formula & method & melting point [°C] \\
\hline
Na3PO4(H2O)12 & experiment & 76 \\
CaCl2(H2O)6 (antarcticite) & experiment & 29.9 \\
Hf5Si4 & experiment & 2320 \\
Ca4Al2Fe2O10 (orthorhombic) & experiment & 1415 \\
Pd0.6Ag0.4 (solidus) & experiment & 1338 \\
N2 (solid, isotope 14N) & experiment & -210.01 \\
ZnSe & experiment & 1526 \\
K2Mg(NO3)4 & experiment & 225 \\
CuBr (cubic) & experiment & 504 \\
TiO2 (P42/mnm, rutile, approximate value) & experiment & 1800 \\
Eu2SnS4 (orthorhombic, incongruent) & experiment & 930 \\
Cr (film, electroplated hard chromium) & experiment & 1890 \\